Values from experiment

Pb0.6Ca0.4ZrO3 (ceramic, at 3 GHz) by measurement -> static permittivity 94
SrSm0.5Ta0.5O3 (ceramic, microwave frequency) by measurement -> static permittivity 31
CuNb2O6 (ceramic, at 7.4 GHz) by measurement -> static permittivity 17.1
CdS (along c) by measurement -> static permittivity 9.1
SiO2 (298 K) by measurement -> static permittivity 4
CdSe (P63mc, wurtzite, constant strain, along c) by measurement -> static permittivity 10.2
ZnO by measurement -> static permittivity 9.26
Pb1.5Nb2O6.5 (ceramic, at microwave frequency) by measurement -> static permittivity 259
SiO2 (α-quartz, in the basal plane, 298 K) by measurement -> static permittivity 4.5
Ba0.46Sr0.54ZrO3 (ceramic, at 1.6 kHz, 293 K) by measurement -> static permittivity 38.1
InSb (at THz frequencies) by measurement -> static permittivity 17.7
HfSe2 (in the basal plane) by measurement -> static permittivity 38.2